The band gap of Pb3Ca is 0 eV, as it is metallic. Take the band gap of calcium ferrite to be around 1.9 eV.